Measured properties

| composition | density [g/cm³], experimental |
|---|---|
| TlAl(SO4)2(H2O)12 (alum) | 2.3 |
| TlI (one of two forms listed, form not named) | 7.3 |